Values from experiment

| formula | Debye temperature [K], experimental |
|---|---|
| Ba8Si46 (clathrate type-I, calorimetric) | 370 |
| Pt (calorimetric) | 234 |
| KOs2O6 (Fd-3m, β-pyrochlore) | 280 |
| HfMoNbTiZr (polycrystal, low-temperature T^3 term, as-cast, calorimetric) | 263 |
| Ge (cubic, elastic, 0 K) | 373 |
| KCl (calculated from sound speed, elastic) | 246 |
| KI (calorimetric) | 115 |
| Li (calorimetric) | 370 |
| ZnS | 310 |
| Zr (low-temperature limit, calorimetric, 0 K) | 292 |
| Sb2Te3 (bulk) | 179 |
| Th (elastic) | 167 |